When BaTiO3 is measured, the piezoelectric coefficient d31 is -79 pC/N. Researchers measured LiNbO3 and found that its piezoelectric coefficient d31 is -0.85 pC/N. Researchers measured Bi0.42Pb0.58Sc0.42Ti0.58O3 (rhombohedral perovskite, 298 K) and found that its piezoelectric coefficient d31 is -670 pC/N. Researchers measured PbTi0.3626Zr0.5684V0.049Cd0.01W0.01O3 (ceramic, poled) and found that its piezoelectric coefficient d31 is -121 pC/N. When BaTiO3 (ceramic, poled Navy type IV ceramic, low field, 298 K) is measured, the piezoelectric coefficient d31 is -56 pC/N. When PbMg0.2167Nb0.4333Ti0.35O3 (ceramic) is measured, the piezoelectric coefficient d31 is -241 pC/N. When KB5O8(H2O)4 is measured, the piezoelectric coefficient d31 is -5.4 pC/N. Researchers measured Na0.5K0.5NbO3 (ceramic, orthorhombic perovskite, hot pressed, poled ceramic) and found that its piezoelectric coefficient d31 is -49 pC/N. Researchers measured Pb(Zn0.33333Nb0.66667)0.92Ti0.08O3 (along [111], 298 K) and found that its piezoelectric coefficient d31 is -29 pC/N. Researchers measured Ba2NaNb5O15 (293 K) and found that its piezoelectric coefficient d31 is -6.8 pC/N. Researchers measured ZnO (film, sputtered) and found that its piezoelectric coefficient d31 is -5.43 pC/N. Researchers measured PbMg0.2367Nb0.4733Ti0.29O3 ([001] poled, small signal) and found that its piezoelectric coefficient d31 is -699 pC/N.